| composition | activation energy of diffusion [kcal/mol], measured |
|---|---|
| Al0.506Ni0.494 (polycrystal, for Co, 1323 to 1623 K) | 52.5 |
| ZnO (in oxygen, for Zn, 1073 to 1673 K) | 73.3 |
| Co0.8Ni0.2 (polycrystal, paramagnetic region, for Ni, 1363 to 1519 K) | 65.7 |
| Al (for Al) | 35.5 |
| Mo0.2W0.8 (polycrystal, for W, 2073 to 3073 K) | 119 |
| Mg2SiO4 (forsterite, self-diffusion, for O, along c, 1548 to 1898 K) | 95 |
| Ti0.794Mn0.206 (polycrystal, for Ti, 1083 to 1523 K) | 49.6 |
| RbAl11O17 (β-alumina, M+ self-diffusion, ideal formula, actual has excess M+, for Rb, in the basal plane, 473 to 673 K) | 7.18 |